Measured properties

By experiment, one obtains for TiB2 (polycrystal, 98.2% pure, 99% dense, boron-poor B/Ti = 1.97, 298 K) a resistivity of 7.4 μΩ cm.
By experiment, one obtains for Au (300 K) a resistivity of 2.249 μΩ cm.
By experiment, one obtains for La80Al20 (amorphous) a resistivity of 163 μΩ cm.
By experiment, one obtains for Tl2Ir2O7 (Fd-3m, pyrochlore, nominal, oxygen content 7-x, 300 K) a resistivity of 2000 μΩ cm.
By experiment, one obtains for ZrC0.63 (polycrystal, pressed and sintered, 298 K) a resistivity of 166.2 μΩ cm.
Measurements on VN (cubic (A1)) yield a resistivity of 86 μΩ cm.
Measurements on Zn (conductivity, ideal phonon-limited part, 300 K) yield a resistivity of 5.92 μΩ cm.
By experiment, one obtains for OsO2 (approximate, 300 K) a resistivity of 60 μΩ cm.
By experiment, one obtains for Cu0.030Au0.970 (1 wt% Cu, 400 K) a resistivity of 4.45 μΩ cm.
By experiment, one obtains for Au (cubic, purest metal, from measured resistivity-temperature coefficient product, 273 K) a resistivity of 2.04 μΩ cm.
By experiment, one obtains for Ga (printed as electrical conductivity, 300 K) a resistivity of 15.2 μΩ cm.
By experiment, one obtains for Ni (electrical conductivity, 298 K) a resistivity of 6.9 μΩ cm.
By experiment, one obtains for CuV2S4 (Fd-3m, spinel, 298 K) a resistivity of 600 μΩ cm.
Measurements on Ni80Fe20 (300 K) yield a resistivity of 15 μΩ cm.
Measurements on Ag (Fm-3m, fcc, 295 K) yield a resistivity of 1.64 μΩ cm.
Measurements on Ta (residual resistivity subtracted, 150 K) yield a resistivity of 6.1 μΩ cm.
Measurements on Mg (hexagonal, 298 K) yield a resistivity of 4.45 μΩ cm.
By experiment, one obtains for Ni (pure, 293 K) a resistivity of 6.9 μΩ cm.
Measurements on V2AlC (300 K) yield a resistivity of 25 μΩ cm.
By experiment, one obtains for Ni80Cr20 (fcc, nominal composition, probably weight percent, 298 K) a resistivity of 110 μΩ cm.
By experiment, one obtains for Cu (77 K) a resistivity of 0.18 μΩ cm.
Measurements on Ag0.148Pd0.852 (15 wt% Ag, 300 K) yield a resistivity of 27.89 μΩ cm.
By experiment, one obtains for Au (298 K) a resistivity of 2.255 μΩ cm.
Measurements on TiC (cubic (A1)) yield a resistivity of 68 μΩ cm.